Reported measurements

- Y3Al0.333Fe4.667O12 (garnet): Curie temperature (measured) 497 K
- Au4V (approximate): Curie temperature (measured) 53 K
- Fe86Mn4Zr10 (amorphous): Curie temperature (measured) 228 K
- ThCo3Fe2: Curie temperature (measured) 690 K
- La0.65Ca0.35MnO3 (Pnma, polycrystal, orthorhombic perovskite): Curie temperature (measured) 248 K
- Al0.06Fe1.94O3 (ε): Curie temperature (measured) 496 K
- MnBi (hexagonal): Curie temperature (measured) 630 K
- La0.75Ba0.1K0.15MnO3: Curie temperature (measured) 288 K